Reported measurements

NpP (for Np) | experimental | effective paramagnetic moment 2.8 μB
UN (Fm-3m, NaCl type, for U) | experimental | effective paramagnetic moment 3.1 μB
Pr (P63/mmc, α, double close-packed hexagonal, Curie-Weiss fit above 100 K, for Pr) | experimental | effective paramagnetic moment 3.6 μB
Ba3(CrO4)2 (approximate value, for Cr) | experimental | effective paramagnetic moment 1.7 μB
Dy0.5Ho0.5Al2 (average per rare-earth atom) | experimental | effective paramagnetic moment 12 μB
KMnF3 (from Curie-Weiss region, for Mn) | experimental | effective paramagnetic moment 6.2 μB
Dy (α, for Dy, 298 K) | experimental | effective paramagnetic moment 11 μB
(NH4)3VF6 (for V, 298 K) | experimental | effective paramagnetic moment 2.8 μB
UCo2Ge2 (HT modification, for U) | experimental | effective paramagnetic moment 1.6 μB
Ce (β, paramagnetic state, for Ce, 298 K) | experimental | effective paramagnetic moment 2.6 μB
Mn(NH3)2Cl2 (for Mn, 298 K) | experimental | effective paramagnetic moment 5.8 μB
TmH2 (polycrystal, for Tm) | experimental | effective paramagnetic moment 7.6 μB
Tb2Fe3Si5 (P4/mnc, Sc2Fe3Si5 type, for Tb) | experimental | effective paramagnetic moment 9.6 μB
DyCo4B (for Co) | experimental | effective paramagnetic moment 2.4 μB
Gd3(SiON3)O (for Gd) | experimental | effective paramagnetic moment 7.7 μB
NiCl2 (fit above 540 K, for Ni) | experimental | effective paramagnetic moment 3.5 μB
FeSO4 (for Fe) | experimental | effective paramagnetic moment 5.3 μB
UPtGa5 (Curie-Weiss fit above 500 K, for U, along [100]) | experimental | effective paramagnetic moment 3.2 μB